Laboratory data

As measured, S (at 100 Hz to 1 kHz, along a, 298 K) is found to have a static permittivity of 3.75.

As measured, PbMoO4 (I41/a, along c) is found to have a static permittivity of 40.6.

HIO3 (at 1 kHz, along b, 298 K) was studied experimentally, and its static permittivity equals 12.4.

K0.5Na0.5NbO3 (doped with 1% Sr) was studied experimentally, and its static permittivity equals 500.

NaAlSi3O8 (albite) was studied experimentally, and its static permittivity equals 6.

As measured, CdSe (in the basal plane, 300 K) is found to have a static permittivity of 9.29.

AgF was studied experimentally, and its static permittivity equals 9.1.

As measured, PbMg0.5W0.5O3 (perovskite, 298 K) is found to have a static permittivity of 75.

BaTiO3 (tetragonal, along c) was studied experimentally, and its static permittivity equals 100.

As measured, BaTiO3 (ceramic, approximate, capacitor material, 298 K) is found to have a static permittivity of 5000.

BaSO4 (barite, at about 100 MHz, along a) was studied experimentally, and its static permittivity equals 7.7.

Ba0.5Sr0.5TiO3 (film, at 100 kHz, film deposited at 0% OMR (oxygen mixing ratio), 298 K) was studied experimentally, and its static permittivity equals 138.